formula	elastic constant C11 (experimental) [GPa]
Al2O3 (900 K)	475.37
KH2AsO4 (I-42d, tetragonal, 293 K)	64.82
Mg (adiabatic, 298 K)	59.74
LiCsSO4 (Pcmn axis setting, 298 K)	56.4
Si (293 K)	165.7
BaF2 (Fm-3m, fluorite, adiabatic, 295 K)	89.48
Mg1.8Fe0.2SiO4 (olivine, isothermal, 298 K)	320.6
LiNbO3 (constant field)	198.86
NaI (Fm-3m, NaCl structure, adiabatic, 298 K)	30.25
K (Im-3m, bcc)	3.69
CsBr (Pm-3m, CsCl structure, adiabatic, 4.2 K)	34.37
Zn (P63/mmc, hcp, adiabatic, 295 K)	163.68
KBr (Fm-3m, NaCl structure, adiabatic, 298 K)	34.76
Al70.4Pd21.2Mn8.4 (quasicrystal)	195
NH4Br (cubic)	33.8
Mg (hexagonal)	63.48
Cd (P63/mmc, hcp)	115.8
SiO2 (coesite, 298 K)	161
MgSiO3 (R-3, ilmenite structure, 298 K)	472
Li2B4O7	126.7
GaAs	117.6
LiTaO3	228
AgCl (295 K)	58.6
W (Im-3m, bcc)	517